Reported measurements

When ScB2 (P6/mmm, AlB2 type) is measured, the density is 3.642 g/cm³.
When CaO (298 K) is measured, the density is 3.38 g/cm³.